Measured properties

composition, source, unit cell
"KCrSnS4 (trigonal, 115 K)", measured, "a = 3.579 Å, c = 24.832 Å"
"Ce(IO3)4(H2O) (monoclinic, P2_1/n setting)", measured, "a = 9.57 Å, b = 14.92 Å, c = 8 Å"